{"formula": "Fe2P", "source": "measured", "magnetic order": "ferromagnetic"}
{"formula": "Sr2MnGaO5.5 (C-type)", "source": "measured", "magnetic order": "antiferromagnetic"}
{"formula": "(Bi0.9La0.1)2NiMnO6 (film, double perovskite)", "source": "measured", "magnetic order": "ferromagnetic"}
{"formula": "Y3Fe4AlO12 (Ia-3d, garnet)", "source": "measured", "magnetic order": "ferrimagnetic"}